Laboratory data

## BaMg9
Measured results
melting point: 707 °C

## Ar (solid)
Measured results
melting point: -189.34 °C

## AgF (Fm-3m, NaCl type)
Measured results
melting point: 435 °C

## NH4OH (solid)
Measured results
melting point: -79 °C

## TiBe12
Measured results
melting point: 1595 °C

## SbSI (approximate)
Measured results
melting point: 400 °C

## BeSO4 (tetragonal)
Measured results
melting point: 1127 °C

## AgHgAsS3 (laffittite, incongruent)
Measured results
melting point: 428 °C

## Ta2N
Measured results
melting point: 2727 °C

## CdGa2Te4 (defect chalcopyrite)
Measured results
melting point: 787 °C

## BiCl3
Measured results
melting point: 224 °C

## S (rhombic, ideal value)
Measured results
melting point: 112.8 °C

## P (yellow)
Measured results
melting point: 44.1 °C

## Fe (99.9% Fe)
Measured results
melting point: 1535 °C

## Cu4Sn3S8 (incongruent)
Measured results
melting point: 790 °C

## CdP4 (incongruent, approximate)
Measured results
melting point: 755 °C